Laboratory data

- KN3: Schottky defect formation energy (measured) 1.6 eV
- KCl (analysis without long-range Coulomb interactions): Schottky defect formation energy (measured) 2.59 eV
- NaI: Schottky defect formation energy (measured) 2 eV
- UO2: Schottky defect formation energy (measured) 6.4 eV
- KCl (twice Arrhenius slope, vacancy pairs neglected, quenched samples): Schottky defect formation energy (measured) 2.41 eV
- KCl (enthalpy per Schottky pair): Schottky defect formation energy (measured) 2.3 eV
- LiF: Schottky defect formation energy (measured) 2.37 eV
- NaI: Schottky defect formation energy (measured) 2.27 eV
- LiCl: Schottky defect formation energy (measured) 2.1 eV
- KI (Fm-3m, NaCl structure): Schottky defect formation energy (measured) 2.21 eV
- LiI: Schottky defect formation energy (measured) 1.06 eV
- CsCl (Pm-3m, CsCl structure): Schottky defect formation energy (measured) 1.86 eV